compound, source, resistivity [μΩ cm]
"Pu (polycrystal, α, residual resistivity subtracted, 80 K)", experimental, 153